Reported measurements

Measurements on Co(NH4)2(SO4)2(H2O)6 (K3 magnetic axis, Curie-Weiss law down to 0.25 K, along K3) yield a Curie-Weiss temperature of 0.05 K.